Experimental results

formula, source, thermal conductivity [W/(m K)]
Fe (398 K), experimental, 68
"KAlSi3O8 (orthoclase, along principal axis I in (010))", experimental, 2.9
Si (350 K), experimental, 119
NaF (100 K), experimental, 85
"Cr (engineering material, 293 K)", experimental, 86
"NaCl (polycrystal, halite, average over crystal orientations, 298 K)", experimental, 6.1
"LiF (isotopically enriched, 50.1% 6Li, 150 K)", experimental, 37
"Tc (polycrystal, hexagonal, 298 K)", experimental, 49.8